{"formula": "ZnPdF6 (R-3, LiSbF6 type, for Pd-F)", "source": "measured", "bond length [Å]": 1.9}
{"formula": "SnNi3 (hP8, for Ni-Sn)", "source": "measured", "bond length [Å]": 2.6}
{"formula": "YB6 (Pm-3m, CaB6 type, for B-B)", "source": "measured", "bond length [Å]": 1.7}
{"formula": "PtTe2 (CdX2 type, for Pt-Te)", "source": "measured", "bond length [Å]": 2.7}
{"formula": "UOS (for U-O)", "source": "measured", "bond length [Å]": 2.3}
{"formula": "NH4I3 (Pnma, orthorhombic, shorter bond of asymmetric triiodide ion, for I-I)", "source": "measured", "bond length [Å]": 2.8}
{"formula": "NbOI2 (for Nb-Nb)", "source": "measured", "bond length [Å]": 3.2}
{"formula": "Li2ZrF6 (for Zr-F)", "source": "measured", "bond length [Å]": 2}
{"formula": "Fe2SiO4 (Pnma, olivine, first Fe site, two of six bonds, for Fe-O)", "source": "measured", "bond length [Å]": 2.2}
{"formula": "Cu2O (cuprite, for Cu-O)", "source": "measured", "bond length [Å]": 1.9}
{"formula": "As4S4 (realgar, for As-As)", "source": "measured", "bond length [Å]": 2.6}
{"formula": "RuO2 (rutile type, the four equal bonds of the octahedron, for Ru-O)", "source": "measured", "bond length [Å]": 2}
{"formula": "N2H5Cl (Fdd2, orthorhombic, for N-N)", "source": "measured", "bond length [Å]": 1.4}
{"formula": "KAlSi3O8 (P-1, microcline, mean of T1o site, for Al-O)", "source": "measured", "bond length [Å]": 1.7}
{"formula": "Cu3.66Mo6S8 (R-3, rhombohedral, shortest distance from M atom in site 1, for Cu-S)", "source": "measured", "bond length [Å]": 2.4}
{"formula": "Ba2CaMgAl2F14 (mean, 8-coordinate Ca, for Ca-F)", "source": "measured", "bond length [Å]": 2.4}
{"formula": "SiO2 (quartz, longer of two Si-O bonds, for Si-O)", "source": "measured", "bond length [Å]": 1.6}
{"formula": "FeSiO3 (orthoferrosilite, mean of tetrahedron, site SiA, for Si-O)", "source": "measured", "bond length [Å]": 1.6}
{"formula": "Mg2SiO4 (γ-spinel, average distance, for Si-O)", "source": "measured", "bond length [Å]": 1.7}
{"formula": "Ra (cI2, for Ra-Ra, 298 K)", "source": "measured", "bond length [Å]": 4.5}
{"formula": "Al2CoO4 (Fd-3m, spinel, for Al-O)", "source": "measured", "bond length [Å]": 1.9}
{"formula": "CuSO4(H2O)5 (water 5, H1, for O-H)", "source": "measured", "bond length [Å]": 0.97}
{"formula": "ZrI3 (β-ZrCl3 type, for Zr-I)", "source": "measured", "bond length [Å]": 2.9}
{"formula": "BP (F-43m, sphalerite, for B-P)", "source": "measured", "bond length [Å]": 2}